| composition | band gap [eV], measured |
|---|---|
| (Cs5KCl)2Cs5(Ga15Ge9Se48) | 2.76 |
| ZnO (hexagonal, approximate, 300 K) | 3.2 |
| Al2O3 | 8.9 |
| GeS (approximate value) | 1.7 |